Laboratory data

Researchers measured Cu (at 1000 nm, bulk copper) and found that its extinction coefficient is 6.9334.